compound	resistivity (measured) [μΩ cm]
WSi2 (film, cosputtered alloy film)	70
Pb (drawn, 373 K)	27.7
W0.901Re0.099 (powder-metallurgy alloy, composition converted from 10 wt% Re, 3000 K)	99.2
Cu (film, typical CVD film, slightly above bulk)	2
Fe0.904Ni0.096 (400 K)	33.2
Gd	135
Al (ideal resistivity, 250 K)	2.28
Ta (Im-3m, bcc, 291 K)	12.4